Measured properties

According to lab measurements, Ta2O5 (film, at 633 nm) has a refractive index of 2.1.

According to lab measurements, As2O3 (claudetite, biaxial crystal) has a refractive index of 1.9.

In the laboratory, KNbO3 (orthorhombic, greatest principal value) shows a refractive index of 2.3.

In the laboratory, Ca(UO2)(CO3)2(H2O)5 (at 589 nm, zellerite, least principal value) shows a refractive index of 1.5.

According to lab measurements, Li (at 632.8 nm) has a refractive index of 0.22.

In the laboratory, GeS2 (amorphous, film, at 1550 nm, as-deposited) shows a refractive index of 2.1.

In the laboratory, Ba(OH)2(H2O)8 (at 589 nm, middle principal value) shows a refractive index of 1.5.

In the laboratory, TiO2 (I41/amd, film, at 266 nm, anatase, reactive sputter deposited, 298 K) shows a refractive index of 3.5.

In the laboratory, NaCl (film, mean over transparent range 0.17-35 um) shows a refractive index of 1.5.

In the laboratory, TiO2 (P42/mnm, rutile, average index, visible) shows a refractive index of 2.7.

According to lab measurements, AgGaSe2 (I-42d, at 10600 nm, chalcopyrite) has a refractive index of 2.6.

In the laboratory, Lu2SiO5 (at 420 nm, at emission peak wavelength) shows a refractive index of 1.8.